Cu3AsS4 (enargite, perpendicular to cleavage) | measured | Vickers hardness 160 kgf/mm²
Pt0.697Ir0.303 (annealed) | measured | Vickers hardness 285 kgf/mm²
BN (cubic) | measured | Vickers hardness 5000 kgf/mm²
Nb (Im-3m, bcc, annealed) | measured | Vickers hardness 80 kgf/mm²
Sn (film, matt tin coating) | measured | Vickers hardness 8 kgf/mm²
WC (film, polycrystalline sputtered film) | measured | Vickers hardness 3200 kgf/mm²
NaCl ((100) face, halite, at 10 um indent diagonal) | measured | Vickers hardness 35 kgf/mm²
Mo0.898Re0.102 (300 K) | measured | Vickers hardness 202 kgf/mm²
CrN (film, 50 g load, arc-evaporated coating on cemented carbide, 298 K) | measured | Vickers hardness 1680 kgf/mm²
Mo0.947Re0.053 (411 K) | measured | Vickers hardness 144 kgf/mm²
FeCoNiCrAl2Si (film, bcc, laser-clad coating, annealed 5 h at 800 C, dendritic segregation, 298 K) | measured | Vickers hardness 830 kgf/mm²
MnFe2O4 (jacobsite) | measured | Vickers hardness 734 kgf/mm²
HfN (HV 0.05 (50 gf load)) | measured | Vickers hardness 1700 kgf/mm²
Si3N4 (ceramic, indicative value) | measured | Vickers hardness 1800 kgf/mm²
Fe0.9194Rh0.0806 (77 K) | measured | Vickers hardness 237 kgf/mm²
VC (Fm-3m, NaCl type, load 0.05 kgf) | measured | Vickers hardness 2800 kgf/mm²